Reported measurements

formula	linear thermal expansion coefficient (measured) [10⁻⁶/K]
NaCrSi2O6 (ureyite, along a, 297 to 873 K)	5.9
Ti (polycrystal, hcp, 80 K)	4.15
Ir (fcc, 293 to 373 K)	6.5
Ti (200 K)	7.4